Laboratory data

compound	band gap (measured) [eV]
YPO4	8.1
Al0.87Ga0.13N (film, direct, extrapolated from squared intensity onset, EELS)	6.09
CuInSe2 (chalcopyrite, direct, optical)	0.95
SiC (6H, indirect, optical absorption, 300 K)	2.86
ZnO (direct, approximate value)	3.4
MnPS3 (C2/m, monoclinic)	3.0
CuInSe2 (tetragonal, direct)	1.01
RbF (Fm-3m, NaCl type)	10.4
LaTiO3 (Pnma, orthorhombic perovskite, Pbnm)	0.2
KInSi1.32Sn0.68Se6	1.85
GaAs (direct, E(0) from fit to temperature dependence, photoluminescence, 0 K)	1.52
HfO2 (approximate value)	5.68